FeSO4 (for Fe) | measured | quadrupole splitting 2.94 mm/s